Reported measurements

compound	Néel temperature (lab-measured) [K]
Ho (basal-plane spiral antiferromagnet, zero pressure)	133
PuSb (approximate; becomes ferromagnetic below about 70 K)	90
Sr2Fe2O5 (Imma, brownmillerite)	693
Y0.75Er0.25	31.5
HoPd2Sn (Fm-3m, L2_1 (Heusler))	5
GdB2C2	47.5
Pd2MnAl (Pm-3m, cubic)	240
EuTe4 (film, epitaxial MBE film on Si(100), 5000 Oe in plane)	7.1
Cu2MnGeS4 (approximate)	10
SmCu2Si2	9
CeOs2Al10 (Cmcm, YbFe2Al10 type)	28.5
Fe2O3 (R-3c, α, paramagnetic to canted antiferromagnetic, approximate)	950
MnTe2	84
Ca0.85Sr0.15CuO2	537
Dy (film, paramagnetic to helical, epitaxial film between LaF3 layers, in 5-10 kOe field)	178
MnSi (spin density wave order)	29
Tm	57
CePd2Si2 (zero pressure)	10
CaCu3Ti4O12 (G-type)	25
CeRhGe	9.3
CePt2Sn2	0.88